Measured properties

| compound | resistivity [μΩ cm], measured |
|---|---|
| Au0.0055Ag0.9945 (1 wt% Au, 400 K) | 2.42 |
| LaB4 (292 K) | 22 |
| Be (P63/mmc, hcp (A3)) | 3.2 |
| La (P63/mmc, α-La type, 298 K) | 61.5 |